composition, source, diffusion prefactor D0 [cm²/s]
"Zr (chemical diffusion, for Li, 1048 to 1123 K)", measured, 0.73
"CaAl2Si7O18(H2O)6 (heulandite, molecular water in zeolite pores, for H2O)", measured, 0.76
"Al (Fm-3m, fcc, 5.5-11.0 at.% Mg, for Mg, 668 to 850 K)", measured, 0.117
"Fe0.504Ti0.496 (for Fe, 1123 to 1373 K)", measured, 0.0063
"Fe (γ, volume diffusion, dilute, for H)", measured, 0.011
"Fe (α and δ, 500-850 C and 1410-1470 C combined, for N, 773 to 1743 K)", measured, 0.0078
"Tl (anisotropic, for Tl)", measured, 0.4
"Cu0.533Zn0.467 (polycrystal, β, ordered, lower end of ordered range, curved Arrhenius plot, for Cu, 573 K)", measured, 0.08
"Ti (Im-3m, bcc, iodide Ti, purity >99.9%, for Cr, 1199 to 1466 K)", measured, 0.01
"Pd (low hydrogen concentration, for T)", measured, 0.0072
"Fe (Im-3m, bcc, interstitial diffusion, for N)", measured, 0.0047
"Al2O3 (R-3c, corundum, representative literature value, for O, along c)", measured, 200
Ag (for In), measured, 0.41
"Ag (dilute, for Ni, 1023 to 1223 K)", measured, 21.9
"SiO2 (amorphous, fused silica, 18O tracer, enriched SiO2 glass couple, for O, 1173 to 1473 K)", measured, 2.8e-05
"Ti0.95Fe0.05 (beta, for Fe, 1198 to 1473 K)", measured, 0.092